## Ge (maximum, for Pt)
Lab-measured results
solid solubility: 2e+14 per cm³

## Ge (maximum, for As)
Lab-measured results
solid solubility: 9e+19 per cm³

## Si (doped with 2e19 cm-3 B, for Mn, 1311 K)
Lab-measured results
solid solubility: 1.2e+15 per cm³

## Si (maximum, for Sn, 1473 K)
Lab-measured results
solid solubility: 5e+19 per cm³

## InAs (for S, 1073 K)
Lab-measured results
solid solubility: 2.5e+20 per cm³

## C (film, diamond, maximum, approximate, in (111) homoepitaxial layers, for P)
Lab-measured results
solid solubility: 3e+19 per cm³

## SiC (epitaxial growth on (0001), for Al, 2573 K)
Lab-measured results
solid solubility: 7e+20 per cm³

## Si (some tabulated values extrapolated from lower temperatures, for Zn, 1473 K)
Lab-measured results
solid solubility: 3e+16 per cm³